## MnPd (P4/mmm, CuAuI type, for Mn, 298 K)
Experimental results
ordered moment: 4.4 μB

## NiCo (for Co)
Experimental results
ordered moment: 1.8 μB

## PrMn2Si2 (approximate, common to the compound series, for Mn, 80 K)
Experimental results
ordered moment: 1.8 μB

## CeCu2Ge2 (for Ce)
Experimental results
ordered moment: 0.74 μB

## V2O3 (monoclinic, antiferromagnetic phase below the transition, for V)
Experimental results
ordered moment: 1.2 μB

## NpAl3 (Pm-3m, AuCu3 type, for Np)
Experimental results
ordered moment: 1.2 μB

## Mn (α, site II, noncollinear antiferromagnetic state, Freeman-Watson form factor, for Mn)
Experimental results
ordered moment: 1.99 μB

## FeAs (Pnma, for Fe, 4.2 K)
Experimental results
ordered moment: 0.5 μB

## NiS (antiferromagnetic phase, absolute moment, for Ni)
Experimental results
ordered moment: 1.7 μB

## La2CuO4 (orthorhombic, for Cu)
Experimental results
ordered moment: 0.5 μB

## ErBa2Fe3O8 (P4/mmm, for Fe, 10 K)
Experimental results
ordered moment: 3.8 μB

## Pd3Fe (approximate value, for Pd)
Experimental results
ordered moment: 0.4 μB

## Mn3Pd5 (Cmmm, powder, orthorhombic, other of two inequivalent Mn sites, for Mn)
Experimental results
ordered moment: 3.4 μB

## Ir0.49Mn0.51 (P4/mmm, tetragonal, for Mn, 290 K)
Experimental results
ordered moment: 3.4 μB

## CeRh3B2 (P6/mmm, CeCo3B2 type, localized Ce 4f contribution only, for Ce)
Experimental results
ordered moment: 0.56 μB

## CrVO4 (Cmcm, for Cr, 4.2 K)
Experimental results
ordered moment: 2.1 μB

## Cr (spin density wave amplitude not distinguished from mean, for Cr, 0 K)
Experimental results
ordered moment: 0.59 μB

## Pd3Fe (disordered, for Fe)
Experimental results
ordered moment: 3 μB

## Ni2MnGa (Fm-3m, L2_1, extrapolated to 0 K, for Mn, 0 K)
Experimental results
ordered moment: 2.74 μB

## ErRh4B4 (for Er, in the basal plane)
Experimental results
ordered moment: 5.6 μB

## KFeBr3 (Pnma, for Fe)
Experimental results
ordered moment: 3.7 μB

## FeCl3 (rhombohedral, for Fe)
Experimental results
ordered moment: 4.3 μB

## Sr2CuO2Cl2 (I4/mmm, K2NiF4 type, for Cu, 10 K)
Experimental results
ordered moment: 0.34 μB

## PrBa2Cu3O6.35 (saturation, for Pr)
Experimental results
ordered moment: 1.2 μB